| compound | density [g/cm³], measured |
|---|---|
| NaInSnS4 (hexagonal) | 3.102 |
| SiO2 (amorphous, flame-fused quartz (type II)) | 2.21 |
| Mg2Pb (508 K) | 5.044 |
| Na2Pt(CN)4(H2O)3 (P-1) | 2.6 |
| Yb3Ge7Te2 (experimental density) | 8.3 |
| Na0.58Mn2O4(H2O)1.5 (C2/m, birnessite, from X-ray cell) | 3.377 |
| ZrBr2 | 5 |
| SiO2 (seifertite) | 4.3 |
| MgAl2(PO4)2(OH)2(H2O)8 (gordonite) | 2.23 |
| Na2HPO4(H2O)12 (specific gravity relative to water) | 1.525 |
| H3AsO4(H2O)0.5 (298 K) | 2.5 |
| Sm3Ge1.48Se7 (hexagonal) | 6.483 |
| Rb2Sn2S8 (β, orthorhombic, calculated from X-ray cell) | 3.28 |
| NiSi2 | 4.83 |
| Ba2Ti9O20 (P-1, X-ray density) | 4.61 |
| Cu24Pb26Ag9Cl62(OH)48 (Pm-3m, boleite, specific gravity) | 5.05 |